Values from experiment

In the laboratory, Nb (solid at the melting point, 2750 K) shows a thermal conductivity of 78 W/(m K).
According to lab measurements, CaTiO3 (ceramic, 2.2% porosity, 298 K) has a thermal conductivity of 4.7 W/(m K).
In the laboratory, NdB6 (293 K) shows a thermal conductivity of 47.3 W/(m K).
In the laboratory, Si3N4 (ceramic, 1273 K) shows a thermal conductivity of 15 W/(m K).
In the laboratory, Al2O3 (hexagonal, 311 K) shows a thermal conductivity of 41.8 W/(m K).
According to lab measurements, BeAl2O4 (Pnma, alexandrite, Cr3+-doped laser crystal) has a thermal conductivity of 20 W/(m K).
In the laboratory, Be (293 K) shows a thermal conductivity of 204 W/(m K).
In the laboratory, Fe (99.9+% purity, 293 K) shows a thermal conductivity of 75.3 W/(m K).
In the laboratory, Cr (600 K) shows a thermal conductivity of 80.5 W/(m K).
According to lab measurements, SiC (ceramic, 1 wt% B additive, 1% porosity, 298 K) has a thermal conductivity of 170 W/(m K).
In the laboratory, Sn (tetragonal, 298 K) shows a thermal conductivity of 66.6 W/(m K).
According to lab measurements, KF (at either 0 C or 20 C, 273 to 293 K) has a thermal conductivity of 7.11 W/(m K).
In the laboratory, GaSb (zincblende, 298 K) shows a thermal conductivity of 33 W/(m K).
According to lab measurements, Pt0.826Rh0.174 (10 wt% Rh) has a thermal conductivity of 38 W/(m K).
In the laboratory, C (diamond) shows a thermal conductivity of 2300 W/(m K).
According to lab measurements, Bi0.5Sb1.5Te3 (film, p-type, optimized annealed film, 250 K) has a thermal conductivity of 1.28 W/(m K).
According to lab measurements, C (Fd-3m, film, diamond, CVD-grown) has a thermal conductivity of 1100 W/(m K).
According to lab measurements, Y3Al5O12 (doped with 1 at.% Nd, 298 K) has a thermal conductivity of 13 W/(m K).
According to lab measurements, Pt (293 K) has a thermal conductivity of 69.78 W/(m K).
In the laboratory, SiC (n-type, nitrogen concentration 1e17 cm-3, along c, 150 K) shows a thermal conductivity of 1500 W/(m K).
According to lab measurements, SiO2 (quartz, in the basal plane, 400 K) has a thermal conductivity of 4.67 W/(m K).
According to lab measurements, ThO2 (644 K) has a thermal conductivity of 6.21 W/(m K).
According to lab measurements, Si3N4 (ceramic, gas-pressure sintered with 5 mol% MgO + 4 mol% Y2O3) has a thermal conductivity of 85.96 W/(m K).
According to lab measurements, AlN (ceramic, circuit-board substrate) has a thermal conductivity of 100 W/(m K).